Experimental results

## Na0.88Bi0.12Nb0.76Ti0.24O3 (ceramic)
Measured results
breakdown field: 680 kV/cm

## Ba0.7Sr0.3TiO3 (ceramic, tetragonal perovskite, at 10 Hz, 298 K)
Measured results
breakdown field: 60.4 kV/cm

## SiC
Measured results
breakdown field: 2000 kV/cm

## (Ba0.7Sr0.3)0.995Nd0.005TiO3 (ceramic, tetragonal perovskite, at 10 Hz, 298 K)
Measured results
breakdown field: 70.6 kV/cm

## CaTi0.8Hf0.2O3 (film, 0.5 mol% Mn-doped)
Measured results
breakdown field: 1200 kV/cm

## Ba0.3Sr0.7TiO3 (ceramic, spark plasma sintered)
Measured results
breakdown field: 230 kV/cm

## Al2O3 (R-3c, ceramic, α, 99.9% pure, 3.96 g/cm3, 60 Hz AC rms, 0.02 cm thick)
Measured results
breakdown field: 314.9 kV/cm

## (Bi0.2Na0.2Ba0.2Ca0.2Sr0.2)TiO3 (ceramic, hydrothermally synthesized)
Measured results
breakdown field: 127 kV/cm